| formula | diffusion prefactor D0 [cm²/s], lab-measured |
|---|---|
| KCl (in vacuum, for OH, 670 to 788 K) | 1200 |
| NaCl (for Mn, 673 to 973 K) | 0.000105 |
| Au (fcc, lattice self-diffusion, for Au) | 0.04 |
| Si (doubly negative vacancy component, for P) | 44 |
| KCl (saturation value, fully associated complexes, for Pb, 646 to 773 K) | 0.11 |
| Fe (Fm-3m, γ, for Mn) | 0.48 |
| Fe (Im-3m, polycrystal, α, paramagnetic, for Co, 1044 to 1177 K) | 118 |
| Si (intrinsic diffusion, low doping, for Sb) | 0.214 |
| Al (fcc, for Al) | 0.14 |
| Ni (Fm-3m, fcc, second term of two-exponential fit, for Ni, 879 to 1673 K) | 1350 |
| Al (dilute, for Al) | 0.1 |
| NiCr2O4 (spinel, for Cr) | 2 |